Measured properties

[measured] UO (Fm-3m, rock salt, from lattice constant 4.93 A): density = 14 g/cm³
[measured] CuS (covellite, printed as specific gravity): density = 4.6 g/cm³
[measured] PbS (solid at the melting point): density = 7.07 g/cm³
[measured] WSe2: density = 9.2 g/cm³
[measured] Y (298 K): density = 4.478 g/cm³
[measured] Zr (293 K): density = 6.49 g/cm³
[measured] C60 (fcc, crystallographic density, 300 K): density = 1.68 g/cm³
[measured] Ca1.55Sm0.45MnO4 (orthorhombic, calculated from lattice constants): density = 4.88 g/cm³
[measured] Ba3Mg2Fe24O41 (P63/mmc, Z-type hexaferrite): density = 5.2 g/cm³
[measured] Sr0.99AlEu0.01SiN3 (orthorhombic, calculated from lattice parameters): density = 4.195 g/cm³
[measured] BaCe(CO3)2F (huanghoite, natural mineral, mixed rare earths): density = 4.58 g/cm³
[measured] Li2SiF6(H2O)2 (285 K): density = 2.33 g/cm³